Q: What bulk modulus has been measured for I8Si44.5I1.5 (clathrate-I)?
A: 95 GPa.

Task: give the experimental result for In2O3 (hexagonal).
Answer: bulk modulus 215.1 GPa

Task: give the experimental result for Mg.
Answer: bulk modulus 36.1 GPa

Q: What bulk modulus has been measured for RbF (Fm-3m, rock salt, isothermal, 300 K)?
A: 26.93 GPa.

Q: What bulk modulus has been measured for H2O (Pn-3m, ice VII, Birch-Murnaghan fit, extrapolated to zero pressure, 300 K)?
A: 23.9 GPa.

Task: give the experimental result for CuInTe2 (I-42d, chalcopyrite).
Answer: bulk modulus 36 GPa

Q: What bulk modulus has been measured for Mg2SiO4 (Pnma, forsterite)?
A: 129.5 GPa.

Task: give the experimental result for Mg1.8Fe0.2SiO4 (Fd-3m, ringwoodite, hydrous, 0.93 wt% H2O, approximate composition Fo90; third-order Birch-Murnaghan fit, K' = 7.9).
Answer: bulk modulus 169 GPa